Experimental results

formula & method & thermal conductivity [W/(m K)] \\
\hline
MnO (298 K) & experiment & 11 \\
BaAl2Si2O8 (celsian, bulk average, natural mineral, from water-saturated powder) & experiment & 1.42 \\
Na (250 K) & experiment & 143 \\
Au0.9997Fe0.0003 (annealed, residual resistivity ratio 9.0, 300 K) & experiment & 310 \\
Cu (cast copper) & experiment & 400 \\
CuInSe2 (chalcopyrite) & experiment & 2.9 \\
Au (473 K) & experiment & 309 \\
Cr (298 K) & experiment & 93.8 \\
Fe0.995Ni0.005Si2 (Cmce, polycrystal, β, 96.2% dense, nominal composition, 300 K) & experiment & 8.57 \\
Pr (polycrystal, 173.2 K) & experiment & 9.9 \\
Al & experiment & 222 \\
Ta (bcc) & experiment & 54.392 \\